Reported measurements

Q: What size of the conduction band offset has been measured for HfO2 (film, with Si, HfO2's edge is higher)?
A: 1.5 eV.

Q: What size of the conduction band offset has been measured for ZrO2 (with Si0.75Ge0.25)?
A: 1.76 eV.